Laboratory data

formula & method & density [g/cm³] \\
\hline
CuY3SnS7 (hexagonal, calculated from X-ray cell) & experiment & 4.468 \\
Mg(BrO3)2(H2O)6 & experiment & 2.29 \\
NOBF4 (298 K) & experiment & 2.185 \\
TcTe2 (monoclinic) & experiment & 7.89 \\